Experimental results

When Zn4Si2O7(OH)2(H2O) (hemimorphite, single observed shear mode, near b-c plane; along = direction cosines, along [0.018,-0.707,0.708], 298 K) is measured, the transverse speed of sound is 3420 m/s.
Researchers measured Cu (annealed, shear waves) and found that its transverse speed of sound is 2320 m/s.
Researchers measured Be and found that its transverse speed of sound is 8330 m/s.
When LiNbO3 (R3c, X-cut, shear mode, along a) is measured, the transverse speed of sound is 4800 m/s.
Researchers measured Ag and found that its transverse speed of sound is 1640 m/s.
When Al2O3 (slow shear mode, along a) is measured, the transverse speed of sound is 5720 m/s.
When Ni (298 K) is measured, the transverse speed of sound is 2900 m/s.
When Zn3As2 (polycrystal) is measured, the transverse speed of sound is 1980 m/s.
Researchers measured Ni (from measured elastic properties) and found that its transverse speed of sound is 2960 m/s.
Researchers measured Zn4Si2O7(OH)2(H2O) (hemimorphite, single observed shear mode, near a-b plane; along = direction cosines, along [-0.954,-0.298,0.045], 298 K) and found that its transverse speed of sound is 2580 m/s.
Researchers measured CoSb3 and found that its transverse speed of sound is 2790 m/s.
Researchers measured Sn (I41/amd, β-Sn (white), 293 K) and found that its transverse speed of sound is 1650 m/s.
When Mg0.76Fe0.24O (ferropericlase, isotropic average from single-crystal constants) is measured, the transverse speed of sound is 4940 m/s.
When Pt (polarised along [001], along [110]) is measured, the transverse speed of sound is 1890 m/s.
Researchers measured Ni and found that its transverse speed of sound is 2990 m/s.
When Mg1.7Fe0.22SiH0.16O4 (Fd-3m, hydrous ringwoodite, aggregate average from single-crystal stiffnesses, 298 K) is measured, the transverse speed of sound is 5320 m/s.